[measured] GaAs (for C): defect level above the valence band = 26.7 meV
[measured] SiC (P63mc, 6H, acceptor, c-site, for B, 77 K): defect level above the valence band = 723 meV
[measured] GaN (acceptor, Ga site, for Mg): defect level above the valence band = 220 meV
[measured] GaAs (acceptor, hole binding energy, approximate, for Mn): defect level above the valence band = 113 meV
[measured] Ge (acceptor, for Tl): defect level above the valence band = 13 meV
[measured] SiC (R3m, 15R, acceptor, hexagonal-like site, for Al): defect level above the valence band = 221 meV
[measured] Si (acceptor, substitutional, approximate value, for B): defect level above the valence band = 50 meV
[measured] Ge (for Co): defect level above the valence band = 250 meV
[measured] ZnO (deep acceptor, for Li): defect level above the valence band = 800 meV
[measured] Si (interstitial, acceptor, optical line series limit, for Mn, 2 K): defect level above the valence band = 1048 meV
[measured] ZnSe (acceptor, Se site, approximate, for P): defect level above the valence band = 87 meV
[measured] GaN (P63mc, wurtzite, acceptor, typical activation energy, for Mg, 300 K): defect level above the valence band = 150 meV
[measured] SiC (R3m, 15R, acceptor, hexagonal site, for Ga): defect level above the valence band = 300 meV
[measured] In0.53Ga0.47As (acceptor, for Mn): defect level above the valence band = 52.3 meV
[measured] Ge (for Ni): defect level above the valence band = 230 meV
[measured] GaAs (acceptor on As site, low concentration, for Ge): defect level above the valence band = 40.4 meV
[measured] Si (acceptor, ground state, for B): defect level above the valence band = 45 meV
[measured] SiC (P63mc, 4H, acceptor, for Ga, 4 K): defect level above the valence band = 267 meV
[measured] GaN (P63mc, wurtzite, acceptor, for Hg, 78 K): defect level above the valence band = 410 meV
[measured] CdS (acceptor, cation site, for Li): defect level above the valence band = 165 meV
[measured] SiC (P63mc, 4H, acceptor, for Al): defect level above the valence band = 191 meV
[measured] GaAs (shallow acceptor, for Cd): defect level above the valence band = 35 meV
[measured] GaAs (deep level, for Cr): defect level above the valence band = 790 meV
[measured] GaAs (acceptor, ground state, for Zn): defect level above the valence band = 31 meV